S (atomization enthalpy at 25 C, 298 K) by measurement -> cohesive energy 277 kJ/mol
K (enthalpy of atomization at room temperature, 298 K) by measurement -> cohesive energy 89 kJ/mol
SiC by measurement -> cohesive energy 1180 kJ/mol
Ne (solid, 0 K) by measurement -> cohesive energy 1.9 kJ/mol
Pb (atomisation enthalpy) by measurement -> cohesive energy 196 kJ/mol
W (sublimation enthalpy at 25 C, 298 K) by measurement -> cohesive energy 848 kJ/mol
K (heat of atomization) by measurement -> cohesive energy 83 kJ/mol
Ni (standard enthalpy of atomization) by measurement -> cohesive energy 427 kJ/mol
U (sublimation enthalpy to atoms) by measurement -> cohesive energy 533 kJ/mol
K (Im-3m, bcc, enthalpy of sublimation) by measurement -> cohesive energy 90 kJ/mol
Na (bcc) by measurement -> cohesive energy 109 kJ/mol
Ru (standard enthalpy of atomisation) by measurement -> cohesive energy 643 kJ/mol
K (enthalpy of formation of gaseous atoms at 298 K, 298 K) by measurement -> cohesive energy 90 kJ/mol
Be (sublimation enthalpy) by measurement -> cohesive energy 326 kJ/mol
In by measurement -> cohesive energy 251 kJ/mol
Ru by measurement -> cohesive energy 650 kJ/mol
Ti (enthalpy of atomisation) by measurement -> cohesive energy 473 kJ/mol
La (hcp, standard enthalpy of atomisation, 298 K) by measurement -> cohesive energy 423 kJ/mol
Ti (enthalpy of atomisation at 25 C, 298 K) by measurement -> cohesive energy 469 kJ/mol
Ba (enthalpy of atomisation at 298 K, 298 K) by measurement -> cohesive energy 178 kJ/mol
Ca (enthalpy of sublimation or atomization) by measurement -> cohesive energy 177 kJ/mol
Ti (atomization enthalpy at 25 C, 298 K) by measurement -> cohesive energy 473 kJ/mol
V (sublimation enthalpy at 25 C, 298 K) by measurement -> cohesive energy 515 kJ/mol
Ni (atomization enthalpy at 298 K, 298 K) by measurement -> cohesive energy 430 kJ/mol
Ca (Fm-3m, fcc) by measurement -> cohesive energy 176 kJ/mol
Au (heat of sublimation) by measurement -> cohesive energy 368 kJ/mol
Mo (Im-3m, bcc, heat of sublimation at 0 K, 0 K) by measurement -> cohesive energy 650 kJ/mol
Ta (sublimation enthalpy to atoms at 298 K, 298 K) by measurement -> cohesive energy 782 kJ/mol
Bi (enthalpy of atomization at 298 K, 298 K) by measurement -> cohesive energy 199 kJ/mol
K (atomisation enthalpy at 25 C, 298 K) by measurement -> cohesive energy 89 kJ/mol
Cd (standard enthalpy of atomisation) by measurement -> cohesive energy 113 kJ/mol
Y (enthalpy of atomization at 298 K, from standard state, 298 K) by measurement -> cohesive energy 425 kJ/mol